Experimental results

CdS (film, at the interface, including band bending, with Cu2ZnSnS4, Cu2ZnSnS4's edge is higher) by measurement -> size of the valence band offset 1.09 eV
ZnTe (amorphous Ge on cleaved ZnTe, with Ge) by measurement -> size of the valence band offset 0.95 eV
Ge ((111) face, Si deposited on cleaved Ge(111), with Si) by measurement -> size of the valence band offset 0.4 eV
Lu2O3 (film, with Si, Si's edge is higher) by measurement -> size of the valence band offset 2.6 eV
GaSb (F-43m, zincblende, with AlSb, GaSb's edge is higher, 295 K) by measurement -> size of the valence band offset 0.41 eV
CuBr (with Ge) by measurement -> size of the valence band offset 0.7 eV
HfO2 (film, ALD film at 200 °C, interfacial oxides present, with In0.53Ga0.47As) by measurement -> size of the valence band offset 2.9 eV
AlAs (with GaAs) by measurement -> size of the valence band offset 0.45 eV